Laboratory data

formula & method & Young's modulus [GPa] \\
\hline
Nb (Im-3m, bcc) & experiment & 100 \\
BeO (ceramic, substrate ceramic with traces of glass) & experiment & 345 \\